Values from experiment

compound	magnetic anisotropy constant (experimental) [MJ/m³]
Fe2O3 (film, maghemite (γ), K1, epitaxial single-crystal film)	-0.0046
Sm3Co11B4 (K1, 4 K)	17
Fe0.15Co0.25Ni0.6 (K1; composition in %, 473 K)	-0.001
Mn1.55Fe1.45O4 (90 K)	-0.015
Mn3Ge (I4/mmm, film, D0_22, sputtered film on SrTiO3 (001), 300 K)	0.91
Ca3Fe3.25V1.5Sc0.25O12 (garnet, 293 K)	-4.2e-05
Mg0.95Fe2.05O4 (polycrystal, spinel, K1, 77 K)	-0.011
SrZn2Fe16O27 (P63/mmc, ceramic, W-type, small SrCO3 addition)	0.17
Co0.04Fe2.96O4 (295 K)	0.03
Y3Fe5O12 (approximate, 298 K)	-0.0006
Zn0.61Fe2.39O4 (spinel, 90 K)	-0.0092
Y2Co14B (4.2 K)	-1.4
BaFe18O27 (W-type hexaferrite, 298 K)	0.3
Ga0.757Fe2.224O4 (K1, 290 K)	-0.0037
Fe0.15Co0.25Ni0.6 (293 K)	-0.0026
Y2Fe17N3 (P63/mmc, Th2Ni17 type)	-1.1